FePd3 has a band gap of 0 eV. It is a metal. What is the band gap of PdTh2? It has none, as it is a metal. Pd3Te is a metallic conductor, and has no band gap. Palladium diphosphide's band gap is 0.65 eV. P3Pd7 is a metal (Eg = 0 eV). Palladium antimonide (PdSb) is a metallic conductor, and has no band gap.